Reported measurements

Al2O3 (ceramic, high-alumina ceramic, 99.7% Al2O3 + 0.25% MgO, 273 to 573 K) by measurement -> linear thermal expansion coefficient 6.7 10⁻⁶/K
Al (Fm-3m, fcc, 293 to 373 K) by measurement -> linear thermal expansion coefficient 23 10⁻⁶/K